Measured properties

compound	heat of fusion (lab-measured) [kcal/mol]
Te (hexagonal)	4.17
H2Se	0.601
NaNO3	3.696
H2SO4	2.358
Na2Si2O5	8.5
PbBr2	4.29
Nd	1.7
SiH4	0.159
MnS	6.42
Na2S3	4.7
InTe	8.6
Ni(NO3)2(H2O)6	10.5
Mn	2.882
Zn	1.8
RbF	5.49
SbCl3	3.13
H2O (ice, approximate)	1.44
PuBr3	13.4
OsO4	3.41
Rb (bcc)	0.55